Measured properties

| formula | density [g/cm³], measured |
|---|---|
| Os (hcp, 293 K) | 22.6 |
| Al2SiO4F2 (topaz, natural, blue and colorless) | 3.56 |
| MnF2 (tetragonal) | 3.93 |
| N3P3Cl4Br2 (Pnma, directly measured density) | 2.44 |
| AlB12 (β, theoretical density) | 2.6 |
| ZnS (Ag- or Cu-doped scintillator) | 4.1 |
| Cu (approximate average value, 277 K) | 8.9 |
| NiFe2O4 (Fd-3m, spinel) | 5.313 |
| CuY3SnS7 (hexagonal, calculated from X-ray cell) | 4.468 |
| InI (Cmcm, orthorhombic, calculated from unit cell) | 5.39 |
| Al2O3 (fibre, given as specific gravity) | 3.95 |
| Fe2O3 (R-3c, hematite, specific gravity) | 5.2 |